{"formula": "Cd", "source": "experimental", "electron–phonon coupling constant": 0.45}